LiLu(MoO4)2 exhibits a band gap of 3.58 eV. MoRh2 is a metallic conductor, and has no band gap. $E_g$(MoO3) = 3.0 eV. For YMo6Se8, the band gap is zero.